Experimental results

Task: give the experimental result for Dy (α′, below -187 °C).
Answer: unit cell a = 3.595 Å, b = 6.184 Å, c = 5.678 Å

Task: give the experimental result for BaHCr2PO10(H2O)3 (triclinic).
Answer: unit cell a = 10.189 Å, b = 8.207 Å, c = 7.749 Å

Q: What unit cell has been measured for TmCoB4 (298 K)?
A: a = 5.858 Å, b = 11.31 Å, c = 3.342 Å.

Task: give the experimental result for Ag2CsI3 (Pbnm setting).
Answer: unit cell a = 11.08 Å, b = 13.74 Å, c = 6.23 Å

Q: What unit cell has been measured for Rb2KPrF7 (cubic, (NH4)3ZrF7 type)?
A: a = 9.392 Å.

Task: give the experimental result for B6P (rhombohedral).
Answer: unit cell a = 5.984 Å, c = 11.85 Å

Q: What unit cell has been measured for CuI (Fm-3m, powder, α, 763 K)?
A: a = 6.148 Å.

Task: give the experimental result for Pb6Sb10S21 (triclinic).
Answer: unit cell a = 16.41 Å, b = 17.89 Å, c = 4.02 Å